Laboratory data

composition	unit cell (measured)
MnZn3 (Pm-3m, L1_2, alpha, stable below 320 C)	a = 3.85 Å
Cu8GeS6 (P4232, γ, 333 K)	a = 9.91 Å
PrMn2O5	a = 7.56 Å, b = 8.65 Å, c = 5.71 Å
Ga3Sc5 (P63/mcm, Si3Mn5 type)	a = 8.07 Å, c = 6.04 Å